formula	refractive index (measured)
KH2PO4 (at 1064 nm, along c)	1.4616
Ca3Mg(SiO4)2 (at 589 nm, merwinite, single value listed)	1.71
BePbF4 (at 589 nm, least principal value)	1.612
CaMgSiO4 (Pnma, at 589 nm, monticellite, middle principal value)	1.649
Y3Fe5O12 (at 1550 nm, garnet)	2.19
CaTiO3 (at 589 nm, perovskite, orthorhombic, approximate mean, nearly isotropic)	2.34
Y3Al5O12 (at 1064 nm, Nd-doped, 1.4e20 cm-3, 300 K)	1.82
AlO(OH) (at 589 nm, boehmite, single listed index)	1.64
NaHSi2O5(H2O) (Fdd2, at 589 nm, grumantite, middle principal value)	1.507
(UO2)6(SO4)(OH)10(H2O)12 (at 589 nm, uranopilite, middle principal value)	1.625
ZnSiAs2 (at 700 nm, along c, 300 K)	3.6201
CsI (at 3000 nm)	1.744
BaCl2 (Pnma, at 589 nm, orthorhombic C23, greatest principal value)	1.741
(CaO)4(Al2O3)(H2O)11 (at 589 nm, along c)	1.524
Th(NO3)4(H2O)5 (at 589 nm, least principal value)	1.518
CdS (at 600 nm, in the basal plane, 293 K)	2.493